Measured properties

In the laboratory, ZnS (multispectral grade, 300 K) shows a thermal conductivity of 27 W/(m K). According to lab measurements, Al2O3 (R-3c, sapphire, 298 K) has a thermal conductivity of 38 W/(m K). In the laboratory, Ti2AlN (211 MAX phase, 298 K) shows a thermal conductivity of 60 W/(m K). In the laboratory, TiC (Fm-3m, NaCl type) shows a thermal conductivity of 17.2 W/(m K). According to lab measurements, C (graphite, pyrolytic, along c, 800 K) has a thermal conductivity of 3.2 W/(m K). In the laboratory, Pt (266 to 373 K) shows a thermal conductivity of 72.7 W/(m K). According to lab measurements, HfN (cubic) has a thermal conductivity of 21.6 W/(m K). According to lab measurements, Ge0.82Mn0.18Te (polycrystal, 2.8e+21 carriers per cm³, rhombohedral, lattice part, 298 K) has a thermal conductivity of 1.75 W/(m K). In the laboratory, Ag (highest-purity specimen, 600 K) shows a thermal conductivity of 405 W/(m K). According to lab measurements, Fe (294 K) has a thermal conductivity of 71.8 W/(m K). In the laboratory, Ag (solid at the melting point, 1235 K) shows a thermal conductivity of 362 W/(m K). According to lab measurements, Cu (metallurgical copper, 250 K) has a thermal conductivity of 420 W/(m K). In the laboratory, Si (amorphous) shows a thermal conductivity of 1 W/(m K). In the laboratory, Bi shows a thermal conductivity of 8.7 W/(m K). In the laboratory, Cu (RRR=50, 300 K) shows a thermal conductivity of 392.4 W/(m K). According to lab measurements, Mo (Im-3m, bcc, 298 K) has a thermal conductivity of 147 W/(m K). In the laboratory, Cu (solid) shows a thermal conductivity of 397 W/(m K). In the laboratory, Ni (873 K) shows a thermal conductivity of 69 W/(m K). According to lab measurements, CoSb3 (skutterudite) has a thermal conductivity of 10 W/(m K). In the laboratory, C (Fd-3m, diamond, peak value, 100 K) shows a thermal conductivity of 12000 W/(m K). In the laboratory, SiC (typical value) shows a thermal conductivity of 350 W/(m K). In the laboratory, Ba8Ga16.6Sn29.4 (I-43m, clathrate-VIII, n-type, 150 K) shows a thermal conductivity of 1.2 W/(m K). In the laboratory, Al2O3 (ceramic, 1273 K) shows a thermal conductivity of 7.3 W/(m K). In the laboratory, Al (498 K) shows a thermal conductivity of 250 W/(m K).